- BaSnO3 (cubic, 298 K): density (experimental) 7.24 g/cm³
- CaBe2LaFeSi2O10 (calciogadolinite): density (experimental) 4.16 g/cm³
- RbH2AsO4 (tetragonal): density (experimental) 3.28 g/cm³
- Sr (given as specific gravity): density (experimental) 2.6 g/cm³
- Sm: density (experimental) 7.46 g/cm³
- YFe11Ti (I4/mmm, ThMn12 type, theoretical density from lattice constants): density (experimental) 7.196 g/cm³
- GeSb2Te4 (stable, layered, calculated from lattice parameters): density (experimental) 6.467 g/cm³
- P4S5: density (experimental) 2.15 g/cm³
- Pu (monoclinic): density (experimental) 19.7 g/cm³
- ScBr3 (R-3): density (experimental) 3.914 g/cm³
- CaTiO3 (Pnma, orthorhombic phase II, 298 K): density (experimental) 4.1 g/cm³
- NbBr5 (orthorhombic): density (experimental) 4.36 g/cm³